{"formula": "SrSO4 (celestite, 298 K)", "source": "lab-measured", "elastic constant C12 [GPa]": 77}
{"formula": "W (cubic, 298 K)", "source": "lab-measured", "elastic constant C12 [GPa]": 203}
{"formula": "Cu (298 K)", "source": "lab-measured", "elastic constant C12 [GPa]": 122.1}
{"formula": "Mg (P63/mmc, hcp)", "source": "lab-measured", "elastic constant C12 [GPa]": 25.94}
{"formula": "Ti (P63/mmc, hcp, 73 K)", "source": "lab-measured", "elastic constant C12 [GPa]": 87.1}
{"formula": "Pb0.939Tl0.061 (296 K)", "source": "lab-measured", "elastic constant C12 [GPa]": 41.51}
{"formula": "ZnS (300 K)", "source": "lab-measured", "elastic constant C12 [GPa]": 66.6}
{"formula": "ZnAl2O4 (Fd-3m, spinel, 298 K)", "source": "lab-measured", "elastic constant C12 [GPa]": 163}
{"formula": "Fe0.92O (Fm-3m, wüstite, 298 K)", "source": "lab-measured", "elastic constant C12 [GPa]": 149.3}
{"formula": "RbI (Fm-3m, NaCl structure, adiabatic, 298 K)", "source": "lab-measured", "elastic constant C12 [GPa]": 3.7}
{"formula": "Pb (cubic, 298 K)", "source": "lab-measured", "elastic constant C12 [GPa]": 40}
{"formula": "ZnO (hexagonal (6mm))", "source": "lab-measured", "elastic constant C12 [GPa]": 121}
{"formula": "NaF", "source": "lab-measured", "elastic constant C12 [GPa]": 24.2}
{"formula": "Al (cubic)", "source": "lab-measured", "elastic constant C12 [GPa]": 62.2}
{"formula": "Th (adiabatic, 298 K)", "source": "lab-measured", "elastic constant C12 [GPa]": 48.9}
{"formula": "CuZn (bcc, ordered)", "source": "lab-measured", "elastic constant C12 [GPa]": 109.7}
{"formula": "BN (P63/mmc, hexagonal, highly oriented pyrolytic)", "source": "lab-measured", "elastic constant C12 [GPa]": 130}
{"formula": "Pb0.8513Tl0.1487 (296 K)", "source": "lab-measured", "elastic constant C12 [GPa]": 40.6}
{"formula": "Na (adiabatic, 299 K)", "source": "lab-measured", "elastic constant C12 [GPa]": 6.24}
{"formula": "PbS (Fm-3m, galena, 298 K)", "source": "lab-measured", "elastic constant C12 [GPa]": 33}
{"formula": "MgO (Fm-3m, periclase (rocksalt), adiabatic, 298 K)", "source": "lab-measured", "elastic constant C12 [GPa]": 95.8}
{"formula": "EuSe (Fm-3m, cubic, 77 K)", "source": "lab-measured", "elastic constant C12 [GPa]": 12}
{"formula": "Cu", "source": "lab-measured", "elastic constant C12 [GPa]": 129}
{"formula": "CaF2 (Fm-3m, fluorite)", "source": "lab-measured", "elastic constant C12 [GPa]": 43.3}